Values from experiment

- Si3N4 (ceramic, dense commercial ceramic with minor Y2O3/MgO/Al2O3 sintering additives): linear thermal expansion coefficient (lab-measured) 3.2 10⁻⁶/K